Measured properties

[experimental] Cs0.4V0.4Sc1.6F6 (hexagonal tungsten bronze): unit cell = c = 8.061 Å
[experimental] PbFe12O19 (P63/mmc, magnetoplumbite): unit cell = a = 5.889 Å, c = 23.11 Å
[experimental] Mg(NH4)2(PO3OH)2(H2O)4 (schertelite): unit cell = a = 11.49 Å, b = 23.66 Å, c = 8.62 Å
[experimental] YBa2Cu3O6.73 (orthorhombic): unit cell = a = 3.819 Å, b = 3.884 Å, c = 11.683 Å
[experimental] SmTiFe10 (I4/mmm, ThMn12 type): unit cell = a = 8.566 Å, c = 4.796 Å
[experimental] MnHfF6 (powder, alternative hexagonal indexing, Z = 3): unit cell = a = 5.77 Å
[experimental] Ca4Al2O7(H2O)13 (AFm): unit cell = a = 5.752 Å, c = 95.27 Å
[experimental] Zn1.971Ni0.090Co0.030Cr0.247Mn0.090Sb0.545O4 (powder, spinel, starting powder mixture before sintering): unit cell = a = 8.55 Å